Band-gap energy
- AgZnPS4: 2.76 eV
- SrZnGeS4: 3.63 eV